| compound | saturation magnetisation [T], measured |
|---|---|
| BiFeO3 (film, weak ferromagnetism, maximum field 2387 kA/m, 298 K) | 0.01488 |